Experimental results

KH2AsO4 (at 1064 nm, d36, measured relative to KDP) by measurement -> second-harmonic coefficient 0.41 pm/V